CuO by measurement -> melting point 1600 K
Zn (freezing point, ITS-90 fixed point) by measurement -> melting point 692.68 K
SbF3 (orthorhombic) by measurement -> melting point 564 K
ThS2 (column does not distinguish melting from decomposition) by measurement -> melting point 2178 K
Tl2Bi3 by measurement -> melting point 487 K
Zn (polycrystal, commercial, 0.08% Pb) by measurement -> melting point 692 K
SeO2 by measurement -> melting point 613.15 K
Zr (IPTS-68 scale) by measurement -> melting point 2128 K
TiC (Fm-3m, rock salt (B1), maximum over the carbon-deficient composition range) by measurement -> melting point 3330 K
GdAlO3 (approximate) by measurement -> melting point 2343 K
OsF6 (triple point) by measurement -> melting point 306.5 K
BaCl2 by measurement -> melting point 1240 K
SiH4 by measurement -> melting point 89 K
Tl by measurement -> melting point 577.15 K
Sr5(CrO4)3F (apatite) by measurement -> melting point 1705 K
SiO2 (cristobalite) by measurement -> melting point 1986 K
YCl3 by measurement -> melting point 987 K
Al23O27N5 (ceramic, cubic ALON) by measurement -> melting point 2443 K
La by measurement -> melting point 1194 K
K2SO4 by measurement -> melting point 1349 K
InBr by measurement -> melting point 563 K
AgSbTe2 (composition also given as Ag19Sb29Te52) by measurement -> melting point 830 K
Pt (polycrystal, 99.8% purity) by measurement -> melting point 2043 K
LiCl by measurement -> melting point 878 K